Laboratory data

Measurements on Al5Nb14Ti35V5Zr41 (bcc) yield a Vickers hardness of 282 kgf/mm². By experiment, one obtains for NbBe12 a Vickers hardness of 1200 kgf/mm². Measurements on Os (P63/mmc, hcp, annealed, 298 K) yield a Vickers hardness of 350 kgf/mm². By experiment, one obtains for U (polycrystal, extruded from powder at 800 C, 94% reduction, density 18.80 g/cm3) a Vickers hardness of 285 kgf/mm². By experiment, one obtains for SiC (amorphous, film, 900 nm film, ion-beam-assisted deposition) a Vickers hardness of 1700 kgf/mm². Measurements on CuAlFeNiCrMnMo0.5 (ordered bcc) yield a Vickers hardness of 628 kgf/mm². By experiment, one obtains for Ge0.67Sn0.33Se3 (amorphous, 100 g load) a Vickers hardness of 154 kgf/mm². By experiment, one obtains for TiB2 (load 0.05 kgf) a Vickers hardness of 3480 kgf/mm². By experiment, one obtains for MoS2 (molybdenite, perpendicular to cleavage) a Vickers hardness of 17 kgf/mm². Measurements on YB4 (P4/mbm, ceramic, UB4 type, 100 g load, vacuum hot-pressed, 96% dense) yield a Vickers hardness of 1200 kgf/mm². Measurements on Rh0.9Cu0.1 (microhardness, HV0.02) yield a Vickers hardness of 373 kgf/mm². Measurements on Pd (before hydrogen cycling) yield a Vickers hardness of 48 kgf/mm². Measurements on Fe0.717Al0.283 (16 wt% Al, typical value) yield a Vickers hardness of 290 kgf/mm². Measurements on Ni2B (load 0.05 kgf, 694 K) yield a Vickers hardness of 374 kgf/mm². By experiment, one obtains for Fe (approximate, pure iron) a Vickers hardness of 70 kgf/mm². By experiment, one obtains for B4C (ceramic, hot pressed, 100 g load) a Vickers hardness of 3200 kgf/mm². By experiment, one obtains for VC (CVD coating material, average of literature values) a Vickers hardness of 2600 kgf/mm². Measurements on TiN (film, approximate, single-layer coating) yield a Vickers hardness of 2000 kgf/mm². By experiment, one obtains for CoAl (approximate value) a Vickers hardness of 440 kgf/mm². Measurements on Ag3CuS2 (I41/amd, jalpaite, 25 g load) yield a Vickers hardness of 29 kgf/mm². Measurements on Ag (film, as electrodeposited at 0.6 A/dm2, cyanide bath without additive, 298 K) yield a Vickers hardness of 120 kgf/mm². By experiment, one obtains for Ti0.45Al0.46Nb0.09 (polycrystal, γ (massively transformed γ_M), HV2, oil-quenched from 1330 °C, almost completely massively transformed, high internal stresses) a Vickers hardness of 408 kgf/mm². Measurements on Pt (fcc, annealed) yield a Vickers hardness of 37 kgf/mm². By experiment, one obtains for TiO2 a Vickers hardness of 1000 kgf/mm².